compound, source, extinction coefficient
"Cu (film, at 550 nm, wavelength approximate)", experimental, 2.42
"FeSi2 (film, at 1549.8 nm, β, orthorhombic, epitaxial on Si)", experimental, 0.015
"HfO2 (film, at 303.3 nm)", experimental, 0.00478
Mn (at 588 nm), experimental, 3.753
"PtSi (film, at 1550 nm, polycrystalline film)", experimental, 4.7
Al (at 488 nm), experimental, 5.94
Ag (at 495.9 nm), experimental, 2.88
GaAs (at 500 nm), experimental, 0.426
"InP (at 619.9 nm, 524 K)", experimental, 0.43409
"Cu (film, at 560 nm, approximate)", experimental, 2.6
Au (at 632.8 nm), experimental, 3.19
"Cu (film, at 900 nm, thick annealed film)", experimental, 6.22
"PbTe (at 1060 nm, 298 K)", experimental, 2.6
Co (at 2250 nm), experimental, 7.18
Ag (at 650 nm), experimental, 4.06
"Tl (film, at 640 nm)", experimental, 2.8043